compound, source, refractive index
"As40S40Se20 (amorphous, at 1550 nm)", measured, 2.55
"Na12Mg7(SO4)13(H2O)15 (at 589 nm, loeweite, in the basal plane)", measured, 1.49
"InAs (infrared, 300 K)", measured, 3.51
Si (long-wavelength limit), measured, 3.41
"CaSi2Al2O8(H2O)4 (at 589 nm, gismondite, least principal value)", measured, 1.538
"LiAlSi4O10 (at 589 nm, petalite, natural crystal, greatest principal value)", measured, 1.523
"Mg3.5Al9Si1.5O20 (P21/c, at 589 nm, sapphirine, natural crystal, about 4% of Mg replaced by Fe, greatest principal value)", measured, 1.7112
"Ca2Pb3(PO4)3Cl (at 589 nm, in the basal plane)", measured, 1.935
"AlOHSO4(H2O)5 (at 589 nm, greatest principal value)", measured, 1.487
C60 (film), measured, 1.96
"NH4H2PO4 (typical value, in the basal plane)", measured, 1.522
"SbSI (at 633 nm, I (paraelectric), along b, 295 K)", measured, 3.63